{"formula": "LiAlO2 (γ)", "source": "lab-measured", "unit cell": "a = 5.17 Å, c = 6.28 Å"}
{"formula": "Ag0.7Pb18SbTe20 (polycrystal, cubic)", "source": "lab-measured", "unit cell": "a = 6.45 Å"}